Be (373 K) | measured | thermal conductivity 147 W/(m K)
WC (hexagonal, 293 K) | measured | thermal conductivity 117 W/(m K)
Y3Al5O12 (Nd-doped) | measured | thermal conductivity 13 W/(m K)
Al (298 K) | measured | thermal conductivity 220.61 W/(m K)